When Cu0.766Ni0.234 (fcc solid solution) is measured, the resistivity is 30 μΩ cm.
When Bi (in the basal plane, 273 K) is measured, the resistivity is 99.1 μΩ cm.